Laboratory data

AsSbU (P4/nmm, Cu2Sb type) by measurement -> unit cell a = 4.152 Å, c = 8.463 Å
Bi6Mo2O15 by measurement -> unit cell a = 24.786 Å, b = 5.805 Å, c = 23.527 Å